Laboratory data

compound	vacancy migration energy (experimental) [kcal/mol]
KCl (anion vacancy, for Cl)	23
KBr (anion vacancy, for Br)	21